Values from experiment

compound	density (measured) [g/cm³]
Tl2Mn2(SO4)3 (P213, langbeinite)	5
FeSO4(H2O)7 (310.75 K)	1.9
K0.70Sn2.70Bi11.30Se20 (calculated from X-ray cell)	7
Gd2O2S (ceramic, Pr-doped scintillator)	7.3
NaNO3 (nitratite)	2.3
NH4FeBP2O8(OH) (monoclinic, calculated from X-ray cell)	2.6
Ag(NH3)2ReO4 (monoclinic)	3.9
As2S3 (orpiment)	3.5
Na2Fe(SO4)2(OH)(H2O)3 (sideronatrite)	2.3
MgF2 (298 K)	3.1
Cu12Sb4S13 (I-43m, tetrahedrite, 298 K)	5
Cu4Pd79.104Si16.896 (amorphous)	10
SiO2 (dodecasil 1H, guest-free microporous framework)	1.8
(Y2O3)0.91(ThO2)0.09 (cubic, X-ray density)	5.3
MgCO3(H2O)5 (lansfordite)	1.7
CaTiSiO5 (titanite, natural mineral, from specific gravity)	3.5